Fe2TiO4 (Fd-3m, ulvospinel) was studied experimentally, and its density equals 4.8 g/cm³.